{"formula": "Si (negative-defect term, proportional to n/ni, for As)", "source": "experimental", "activation energy of diffusion [eV]": 4}
{"formula": "NaI (intrinsic, for Na)", "source": "experimental", "activation energy of diffusion [eV]": 1.6}
{"formula": "Na (for Na)", "source": "experimental", "activation energy of diffusion [eV]": 0.45}
{"formula": "AuZn (β', for Zn, 701 to 923 K)", "source": "experimental", "activation energy of diffusion [eV]": 1.5}